Reported measurements

Researchers measured CdCO3 (R-3c, otavite) and found that its density is 5 g/cm³.